compound, source, Schottky barrier for electrons [eV]
"GaAs ((-1-1-1) face, n-type, chemically etched surface, with Sn, 300 K)", lab-measured, 0.68
"GaAs ((100) face, n-type, clean surface, with Sn)", lab-measured, 0.8
"Al0.29Ga0.71N (film, AlGaN/GaN heterostructure, annealed 170 min at 400 C in N2, with Ni)", lab-measured, 0.82
"Si (transferred CVD graphene contact, zero bias, with C)", lab-measured, 0.86